Reported measurements

formula	valence band width (lab-measured) [eV]
VO2 (metallic, O 2p band only, metallic phase)	6
GaAs (F-43m, zincblende, valence band top to Gamma1 point)	13